Measured properties

composition	ferroelectric Curie temperature (experimental) [K]
KH2PO4 (approximate)	122
Mn3B7O13I (boracite, cubic -43m to orthorhombic mm2 transition)	412
BaTi2O5 (C2)	750
KNbO3 (perovskite)	707
KNbO3	710
Bi2NiMnO6 (B-site ordered double perovskite)	485
GeTe (rhombohedral to cubic NaCl transition, approximate)	670
KH2PO4 (tetragonal to orthorhombic transition)	123